Experimental results

In the laboratory, Tb (300 K) shows an elastic constant C11 of 69.24 GPa. According to lab measurements, LiTaO3 (constant field, 298 K) has an elastic constant C11 of 228 GPa. In the laboratory, Fe (Im-3m, bcc, 298 K) shows an elastic constant C11 of 241 GPa. In the laboratory, CsH2AsO4 (tetragonal) shows an elastic constant C11 of 51.6 GPa. In the laboratory, Pt (Fm-3m, fcc) shows an elastic constant C11 of 358 GPa. In the laboratory, KH2PO4 (tetragonal) shows an elastic constant C11 of 71.6 GPa. In the laboratory, Mg (hcp) shows an elastic constant C11 of 56.5 GPa. According to lab measurements, BaSO4 (barite, 298 K) has an elastic constant C11 of 89 GPa. According to lab measurements, NaCl (halite, 1050 K) has an elastic constant C11 of 23.18 GPa. In the laboratory, CdS (298 K) shows an elastic constant C11 of 83.1 GPa. In the laboratory, Ni (adiabatic, 293 K) shows an elastic constant C11 of 252.8 GPa. According to lab measurements, ZnS (cubic, constant E, 298 K) has an elastic constant C11 of 104.62 GPa.